Measured properties

Task: give the experimental result for N2H5Br (solid).
Answer: melting point 357 K